| compound | magnetic order, measured |
|---|---|
| Er (P63/mmc, hcp, conical spiral with net c-axis moment, below about 19 K) | ferromagnetic |
| GdFe2Si2 (1.2 K) | antiferromagnetic |
| TbRuB2 (Pnma) | ferromagnetic |
| UMn2Si2 (I4/mmm, ThCr2Si2 type, Mn moments order) | ferromagnetic |
| CuFe2O4 (tetragonal spinel) | ferrimagnetic |
| CsCoCl3(H2O)2 (canted, linear chain) | antiferromagnetic |
| UPd2Al3 (hexagonal) | antiferromagnetic |
| NpP (sinusoidally modulated moment, repeat of 3 unit cells) | antiferromagnetic |